{"formula": "Fe0.903Cr0.097 (for Fe, 848 to 998 K)", "source": "experimental", "activation energy of diffusion [kcal/mol]": 55.1}
{"formula": "Co0.211Ni0.789 (polycrystal, contains 0.1-0.2% Mg, for Co, 1433 to 1683 K)", "source": "experimental", "activation energy of diffusion [kcal/mol]": 61.1}
{"formula": "Mo (chemical diffusion, near 100 at.% Mo, for Nb, 2073 to 2438 K)", "source": "experimental", "activation energy of diffusion [kcal/mol]": 138}
{"formula": "Se (for S, along c, 333 to 363 K)", "source": "experimental", "activation energy of diffusion [kcal/mol]": 15.6}
{"formula": "Ag0.989Tl0.011 (polycrystal, for Tl, 913 to 1073 K)", "source": "experimental", "activation energy of diffusion [kcal/mol]": 40.4}
{"formula": "Fe (γ, for Fe)", "source": "experimental", "activation energy of diffusion [kcal/mol]": 68}
{"formula": "Cu (for In, 1071 to 1354 K)", "source": "experimental", "activation energy of diffusion [kcal/mol]": 46.9}
{"formula": "Fe (Im-3m, alpha, for S, 1023 to 1173 K)", "source": "experimental", "activation energy of diffusion [kcal/mol]": 48.9}
{"formula": "U (polycrystal, beta, for U, 963 to 1023 K)", "source": "experimental", "activation energy of diffusion [kcal/mol]": 44.2}
{"formula": "Au (polycrystal, for In, 973 to 1273 K)", "source": "experimental", "activation energy of diffusion [kcal/mol]": 36.7}
{"formula": "W0.75Mo0.25 (for W, 2373 to 2873 K)", "source": "experimental", "activation energy of diffusion [kcal/mol]": 116}
{"formula": "Nb (bcc, Nb-95 tracer, for Nb, 1973 to 2603 K)", "source": "experimental", "activation energy of diffusion [kcal/mol]": 95}
{"formula": "Zn (for Cd, along c, 497 to 689 K)", "source": "experimental", "activation energy of diffusion [kcal/mol]": 20.54}
{"formula": "NaCl (for Na)", "source": "experimental", "activation energy of diffusion [kcal/mol]": 41.4}
{"formula": "Ni (Fm-3m, fcc, 0.7-3.7 at.% Al, for Al, 1423 to 1523 K)", "source": "experimental", "activation energy of diffusion [kcal/mol]": 64}
{"formula": "Ni (polycrystal, for C, 773 to 1073 K)", "source": "experimental", "activation energy of diffusion [kcal/mol]": 33}